{"formula": "Mn3Al2Si3O12 (garnet, Hill average of single-crystal constants, 298 K)", "source": "experimental", "shear modulus [GPa]": 93.35}
{"formula": "Mg0.8Fe0.2SiO3 (Pbca, orthorhombic pyroxene, isotropic average, 298 K)", "source": "experimental", "shear modulus [GPa]": 75.2}
{"formula": "Mn2SiO4 (isotropic average, 500 K)", "source": "experimental", "shear modulus [GPa]": 52.5}
{"formula": "Fe (polycrystal, electrolytic)", "source": "experimental", "shear modulus [GPa]": 82}
{"formula": "Re (hexagonal)", "source": "experimental", "shear modulus [GPa]": 178}
{"formula": "Ta (averaged experimental value referred to 0 K, 0 K)", "source": "experimental", "shear modulus [GPa]": 69.04}
{"formula": "TiO2 (polycrystal, tetragonal, isotropic average from single-crystal data, 293 K)", "source": "experimental", "shear modulus [GPa]": 113}
{"formula": "Ta (Im-3m, bcc)", "source": "experimental", "shear modulus [GPa]": 64.7}